Values from experiment

compound	spontaneous polarisation (experimental) [μC/cm²]
NaBa2Nb5O15 (tetragonal, along c, 298 K)	40
PbTiO3	76